{"formula": "ZrN (Fm-3m, NaCl type, 293 to 953 K)", "source": "measured", "linear thermal expansion coefficient [10⁻⁶/K]": 7}
{"formula": "AlSb (300 K)", "source": "measured", "linear thermal expansion coefficient [10⁻⁶/K]": 4.2}
{"formula": "Th (fcc, 293 to 373 K)", "source": "measured", "linear thermal expansion coefficient [10⁻⁶/K]": 11}
{"formula": "TiC (ceramic, 298 to 2273 K)", "source": "measured", "linear thermal expansion coefficient [10⁻⁶/K]": 8.9}
{"formula": "La0.58Sr0.4Co0.2Fe0.8O3 (ceramic, in air, oxygen-deficient, 98.5% dense, 298 to 1073 K)", "source": "measured", "linear thermal expansion coefficient [10⁻⁶/K]": 16}
{"formula": "Ru (along c, 1200 K)", "source": "measured", "linear thermal expansion coefficient [10⁻⁶/K]": 13}
{"formula": "SrZrO3 (perovskite, along c, 973 to 1123 K)", "source": "measured", "linear thermal expansion coefficient [10⁻⁶/K]": 8.2}
{"formula": "Al2O3 (ceramic, approximate, composite matrix)", "source": "measured", "linear thermal expansion coefficient [10⁻⁶/K]": 7}
{"formula": "VO2 (P42/mnm, rutile, metallic phase, just above the 340 K transition, along a)", "source": "measured", "linear thermal expansion coefficient [10⁻⁶/K]": 5}
{"formula": "W (Im-3m, bcc)", "source": "measured", "linear thermal expansion coefficient [10⁻⁶/K]": 4}
{"formula": "ZrW2O8 (powder, mean from lattice constants, 303 to 773 K)", "source": "measured", "linear thermal expansion coefficient [10⁻⁶/K]": -11}
{"formula": "La2NiO4 (oxygen content 4+delta, 298 to 1273 K)", "source": "measured", "linear thermal expansion coefficient [10⁻⁶/K]": 12}
{"formula": "Si (600 K)", "source": "measured", "linear thermal expansion coefficient [10⁻⁶/K]": 3.8}
{"formula": "Pt0.916W0.084 (92 wt% Pt, 8 wt% W)", "source": "measured", "linear thermal expansion coefficient [10⁻⁶/K]": 9}
{"formula": "MgAl2O4 (cubic)", "source": "measured", "linear thermal expansion coefficient [10⁻⁶/K]": 7.5}
{"formula": "Si (diamond, 300 K)", "source": "measured", "linear thermal expansion coefficient [10⁻⁶/K]": 2.5}
{"formula": "HfN (Fm-3m, NaCl type)", "source": "measured", "linear thermal expansion coefficient [10⁻⁶/K]": 6.6}
{"formula": "Mo0.66Re0.34 (50 wt% Re, well-annealed, provisional values, 293 K)", "source": "measured", "linear thermal expansion coefficient [10⁻⁶/K]": 5.5}
{"formula": "Al2O3 (α, 298 to 1273 K)", "source": "measured", "linear thermal expansion coefficient [10⁻⁶/K]": 8.1}
{"formula": "BaZr0.8Eu0.2O3 (perovskite, oxygen-deficient (O3-delta), dry, from lattice expansion, 873 to 1273 K)", "source": "measured", "linear thermal expansion coefficient [10⁻⁶/K]": 9.9}
{"formula": "Al (293 K)", "source": "measured", "linear thermal expansion coefficient [10⁻⁶/K]": 22}
{"formula": "Dy (along c, 297 K)", "source": "measured", "linear thermal expansion coefficient [10⁻⁶/K]": 16}
{"formula": "SiO2 (amorphous, 4 K)", "source": "measured", "linear thermal expansion coefficient [10⁻⁶/K]": -0.019}
{"formula": "Zn (223 K)", "source": "measured", "linear thermal expansion coefficient [10⁻⁶/K]": 30}